compound, source, activation energy of diffusion [kcal/mol]
"Bi2Te3 (C33, for Cu, along c, 473 to 773 K)", measured, 18
"Th (polycrystal, α, for Co)", measured, 13
"Ni (below 1 at% Mg, for Mg)", measured, 56
"Na2Al2Si3O10(H2O)2 (natrolite, intracrystalline water self-diffusion, near saturation, for H2O)", measured, 15
"SiO2 (amorphous, for O, 1198 to 1498 K)", measured, 71
"Nb0.9919Zr0.0081 (polycrystal, for O, 873 to 1373 K)", measured, 26
"Ag0.99892Sn0.00108 (for Ag, 893 to 1073 K)", measured, 41
"Ni0.892Co0.108 (for Co, 1436 to 1666 K)", measured, 63